Laboratory data

- InSb (direct): pressure slope of the gap (experimental) 157 meV/GPa
- SiC (P63mc, 6H, indirect, N-doped, up to 5 GPa, 29 K): pressure slope of the gap (experimental) 2 meV/GPa
- SiC (F-43m, 3C, indirect gap, initial slope at zero pressure, corrected for TO(X) phonon shift, optical absorption): pressure slope of the gap (experimental) -4 meV/GPa
- PbS (direct gap, optical absorption edge, 295 K): pressure slope of the gap (experimental) -91 meV/GPa
- Ge: pressure slope of the gap (experimental) 48 meV/GPa
- As2Se3 (amorphous, film, absorption edge shift at 2.10 eV photon energy, optical absorption edge, 80 K): pressure slope of the gap (experimental) -115 meV/GPa
- AlSb (indirect, (100) minimum): pressure slope of the gap (experimental) -16 meV/GPa
- ZnS (direct gap E0): pressure slope of the gap (experimental) 65 meV/GPa
- Hg0.93Cd0.07Te (signed Gamma6-Gamma8 gap E0): pressure slope of the gap (experimental) 94 meV/GPa
- AlSb (F-43m, zincblende, indirect gap): pressure slope of the gap (experimental) -15 meV/GPa
- SiC (P63mc, 4H, indirect, N-doped, up to 5 GPa, 7 K): pressure slope of the gap (experimental) 2.7 meV/GPa
- TlSe (I4/mcm, TlSe type, indirect): pressure slope of the gap (experimental) -185 meV/GPa
- InP (direct gap E0): pressure slope of the gap (experimental) 85 meV/GPa
- Sb2Se3: pressure slope of the gap (experimental) -140 meV/GPa
- InAs (300 K): pressure slope of the gap (experimental) 100 meV/GPa
- InP (gap at the Γ point): pressure slope of the gap (experimental) 85 meV/GPa